Laboratory data

By experiment, one obtains for K3C60 (annealed 5 days, transition width 2.15 K) a superconducting temperature of 19 K.